Laboratory data

- Si (for O-vacancy complex (A-centre)): defect level below the conduction band (experimental) 0.18 eV
- BN (cubic, donor, activation energy, for Si): defect level below the conduction band (experimental) 0.24 eV